Values from experiment

Task: give the experimental result for Mg1.6Fe0.8Sn0.6O4 (Fd-3m, spinel, slowly cooled).
Answer: unit cell a = 8.53 Å

Task: give the experimental result for CuO (tenorite, 299 K).
Answer: unit cell a = 4.68 Å, b = 3.42 Å, c = 5.13 Å

Q: What unit cell has been measured for CdK2P2O7(H2O)4?
A: a = 10.68 Å, b = 11.37 Å, c = 10.24 Å.

Q: What unit cell has been measured for Na7Ca(Al6Si6O24)(SO4)(S3)(H2O) (lazurite, cubic)?
A: a = 9.09 Å.

Q: What unit cell has been measured for ZnCO3 (R-3c, smithsonite)?
A: a = 4.66 Å, c = 15.03 Å.

Q: What unit cell has been measured for ThSiS (powder, tetragonal)?
A: a = 3.91 Å, c = 17.06 Å.

Q: What unit cell has been measured for (NH4)2Cd(SO4)2(H2O)6 (H4_4 ((NH4)2Mg(SO4)2(H2O)6 type))?
A: a = 9.35 Å, b = 12.71 Å, c = 6.27 Å.

Q: What unit cell has been measured for PrInAu (P-62m, powder, Fe2P type)?
A: c = 4.21 Å.

Task: give the experimental result for SrCo2Ti2Fe8O19 (P63/mmc, film, M-type hexaferrite, Co, Ti partly in R block, delta = 0.4).
Answer: unit cell a = 5.84 Å, c = 23.05 Å

Task: give the experimental result for MgAl2(SO4)4(H2O)22 (pickeringite, monoclinic).
Answer: unit cell a = 20.8 Å, b = 24.2 Å, c = 6.18 Å

Task: give the experimental result for Zn3As2 (tetragonal, second cell listed, larger cell).
Answer: unit cell a = 11.78 Å, c = 23.65 Å

Q: What unit cell has been measured for ZnO2 (Pa-3, pyrite type)?
A: a = 4.87 Å.